Measured properties

Cr (at 633 nm) by measurement -> extinction coefficient 3.3
Cr (at 630 nm) by measurement -> extinction coefficient 2.9
AlN (film, at 300 nm) by measurement -> extinction coefficient 0.018
Na (at 633 nm) by measurement -> extinction coefficient 2.6
Ge2Sb2Te5 (amorphous, film, at 780 nm, 298 K) by measurement -> extinction coefficient 1.4
Ge4Sb2Te7 (film, at 405 nm, crystalline phase, 298 K) by measurement -> extinction coefficient 3
SiO (amorphous, at 165.3 nm) by measurement -> extinction coefficient 0.75
Pt (at 9540 nm, 298 K) by measurement -> extinction coefficient 37
Pb (film, at 800 nm, 78 K) by measurement -> extinction coefficient 3.9
GaAs (at 590.2 nm, intrinsic, 298 K) by measurement -> extinction coefficient 0.24
Al0.5Ga0.5As (at 676.6 nm) by measurement -> extinction coefficient 0.001
Ge2Sb2Te5 (film, at 780 nm, crystalline, 298 K) by measurement -> extinction coefficient 3.5
Cu (at 650 nm, bulk sample) by measurement -> extinction coefficient 3.9
As2Se3 (at 636 nm, along a) by measurement -> extinction coefficient 0.02
Tl (film, at 190 nm) by measurement -> extinction coefficient 1.6
Si (at 532 nm) by measurement -> extinction coefficient 0.032